Reported measurements

## V2C (P63/mmc, Fe2N type)
Measured results
Vickers or Knoop hardness: 29 GPa